Laboratory data

Q: What density has been measured for Mg2.92Mn1.75Zn2.33(SO4)(OH)12(H2O)4 (δ-mooreite)?
A: 2.665 g/cm³.

Task: give the experimental result for NiTeSe (P-3m1, kitkaite, measured specific gravity).
Answer: density 7.22 g/cm³

Q: What density has been measured for PbSbO2Cl (Cmcm, nadorite)?
A: 7.02 g/cm³.

Task: give the experimental result for SiO2 (amorphous, film, deposited from Si(OC2H5)4 at 700 C).
Answer: density 2.2 g/cm³